Q: What cohesive energy has been measured for Rb (enthalpy of atomization at 298.15 K, 298 K)?
A: 19.5 kcal/mol.

Q: What cohesive energy has been measured for Rb (heat of atomization, 300 K)?
A: 19.5 kcal/mol.

Q: What cohesive energy has been measured for Bi (atomisation enthalpy at 298 K, 298 K)?
A: 49.7 kcal/mol.

Task: give the experimental result for As (enthalpy of atomisation at 298 K, not 0 K, 298.15 K).
Answer: cohesive energy 69 kcal/mol

Task: give the experimental result for U (enthalpy of atomisation at 298 K, 298 K).
Answer: cohesive energy 128 kcal/mol

Q: What cohesive energy has been measured for B (heat of atomization at 298 K, 298 K)?
A: 135 kcal/mol.

Task: give the experimental result for Re (heat of atomization).
Answer: cohesive energy 186.1 kcal/mol

Q: What cohesive energy has been measured for Sm (heat of sublimation)?
A: 49.9 kcal/mol.